Laboratory data

Na2CoP1.5As0.5O7 (P42/mnm, powder, tetragonal, 293 K) | lab-measured | unit cell a = 7.764 Å, c = 10.385 Å
NiFe2O4 (Fd-3m, spinel) | lab-measured | unit cell a = 8.344 Å
PbGa2S4 (orthorhombic) | lab-measured | unit cell c = 12.09 Å
FeS (P4/nmm, mackinawite, slightly Fe-rich, Fe1.01-1.08S) | lab-measured | unit cell c = 5.03 Å
Co9S8 (Fm-3m) | lab-measured | unit cell a = 9.927 Å
GaP (cubic, 300 K) | lab-measured | unit cell a = 5.451 Å
Ti3Cu (tetragonal) | lab-measured | unit cell a = 4.127 Å, c = 3.588 Å
CuHo3SiSe7 (hexagonal) | lab-measured | unit cell a = 10.229 Å, c = 5.955 Å
DyMn2O5 (298 K) | lab-measured | unit cell c = 5.69 Å
Sr(NO2)2(H2O) (monoclinic) | lab-measured | unit cell a = 12.584 Å, b = 8.95 Å, c = 4.486 Å
Zr0.830Y0.170O1.915 (film, cubic, in multiphase coating annealed 1000 h at 1200 C, 15.8 wt% yttria) | lab-measured | unit cell a = 5.14 Å
LiAlSiO4 (low eucryptite, trigonal) | lab-measured | unit cell a = 13.53 Å, c = 9.04 Å
GaS0.2Se0.8 (ε-GaSe type) | lab-measured | unit cell a = 3.719 Å, c = 15.889 Å
AmS (Fm-3m, NaCl type, 298 K) | lab-measured | unit cell a = 5.592 Å
AgCe3GeS7 (hexagonal, along a) | lab-measured | unit cell a = 10.13 Å
LaF3 (hexagonal) | lab-measured | unit cell a = 7.185 Å, c = 7.351 Å
CaFe2As2 (orthorhombic) | lab-measured | unit cell c = 11.683 Å
TbB66 (Fm-3c, YB66 type, boron-rich sample) | lab-measured | unit cell a = 23.457 Å
Cd(NH3)6(ClO4)2 (K2PtCl6 type) | lab-measured | unit cell a = 11.59 Å
PbLi (bcc, 629 K) | lab-measured | unit cell a = 3.587 Å
SiO2 (melanophlogite, cubic clathrate type) | lab-measured | unit cell a = 13.402 Å
Cs2PaF7 (K2PaF7 type) | lab-measured | unit cell a = 14.937 Å, b = 7.27 Å, c = 8.266 Å
SrIrO3 (Im-3, cubic, Im3) | lab-measured | unit cell a = 9.34 Å
ZnSnAs2 (zinc blende type, cubic, disordered metal atoms) | lab-measured | unit cell a = 5.851 Å
Al2Si2O5(OH)4 (dickite) | lab-measured | unit cell a = 5.178 Å, b = 8.937 Å, c = 14.738 Å
FeTe0.5Se0.5 (P4/nmm, polycrystal, tetragonal) | lab-measured | unit cell a = 3.788 Å, c = 5.945 Å
Mn9Zn6Sb2Si4O28 (yeatmanite) | lab-measured | unit cell a = 5.604 Å, b = 11.602 Å, c = 9.058 Å
CaPuF6 (LaF3 type) | lab-measured | unit cell a = 6.918 Å, c = 7.097 Å
LaOF (powder, α (cubic), 973 K) | lab-measured | unit cell a = 5.842 Å
V4(P2O7)3 | lab-measured | unit cell a = 7.443 Å, b = 9.56 Å, c = 21.347 Å
TlCrF3 (I4/mcm, tetragonal distorted perovskite) | lab-measured | unit cell a = 6.194 Å, c = 8.064 Å
FeWO4 (wolframite) | lab-measured | unit cell a = 4.75 Å, b = 5.72 Å, c = 4.97 Å